{"formula": "Al2O3 (ceramic, substrate ceramic, at 1 MHz)", "source": "experimental", "static permittivity": 9}
{"formula": "ZrSiO4 (ceramic, zircon)", "source": "experimental", "static permittivity": 7.8}